Measured properties

Q: What Schottky barrier for electrons has been measured for GaAs (n-type Si-doped, sputtered W contact annealed at 390 C, ideality 1.09, with W, 298 K)?
A: 0.71 eV.

Task: give the experimental result for ZnS (with Au, 300 K).
Answer: Schottky barrier for electrons 2 eV

Q: What Schottky barrier for electrons has been measured for SiC (P63mc, (0001) face, 4H, as deposited, with Ti)?
A: 1.1 eV.

Q: What Schottky barrier for electrons has been measured for MoTe2 (9 nm thick flake, with Ni)?
A: 0.35 eV.

Q: What Schottky barrier for electrons has been measured for MoSe2 (4.5 nm thick flake, transistor contact, with Ni)?
A: 0.25 eV.

Task: give the experimental result for Si (n-type, chemically prepared surface, with Mo, 300 K).
Answer: Schottky barrier for electrons 0.59 eV

Task: give the experimental result for Si ((111) face, n-type, (1x1) unreconstructed interface, effective barrier extrapolated to image-force ideality factor, with Ag).
Answer: Schottky barrier for electrons 0.74 eV

Task: give the experimental result for Si (n-type Si, about 0.5 ohm cm, with Al).
Answer: Schottky barrier for electrons 0.7 eV

Q: What Schottky barrier for electrons has been measured for Si ((100) face, ideality factor 1.15, with Au)?
A: 0.77 eV.

Task: give the experimental result for Si ((100) face, n-type, unpassivated surface, with Cr).
Answer: Schottky barrier for electrons 0.61 eV

Q: What Schottky barrier for electrons has been measured for CdS (n-type, highest reported value, with Pd, 300 K)?
A: 0.62 eV.

Q: What Schottky barrier for electrons has been measured for GaAs (n-type, with Au)?
A: 0.82 eV.

Task: give the experimental result for Ge (n-type, with Au).
Answer: Schottky barrier for electrons 0.5 eV

Task: give the experimental result for Si (n-type Si, with RhSi).
Answer: Schottky barrier for electrons 0.69 eV

Task: give the experimental result for GaAs ((100) face, epitaxial Al by MBE, after annealing up to 500 C, interface interdiffused, with Al).
Answer: Schottky barrier for electrons 0.84 eV

Task: give the experimental result for Si (5e+16 carriers per cm³, n-type, sputter cleaned before Nb deposition, with Nb).
Answer: Schottky barrier for electrons 0.46 eV